Reported measurements

formula & method & superconducting temperature [K] \\
\hline
CHf0.2Nb0.8 & experiment & 7.8 \\
LiTi2O3.95 (Fd-3m, spinel) & experiment & 11.2 \\
Bi (film, approximate; film under 100 nm deposited at 4 K, probably amorphous) & experiment & 6 \\
PbTl0.27 & experiment & 6.43 \\
KBiO3 (Pm-3m, cubic perovskite, approximate, high-pressure synthesised) & experiment & 10 \\
UPt3 (hexagonal, approximate) & experiment & 0.5 \\
CeCoIn5 & experiment & 2.3 \\
Sr0.67Pt3B2 (hP12 (BaPt3B2 type)) & experiment & 2.78 \\